Take the band gap of Na2IrO3 to be around 0.42 eV.

Consider NaI, which has a band gap of 5.9 eV.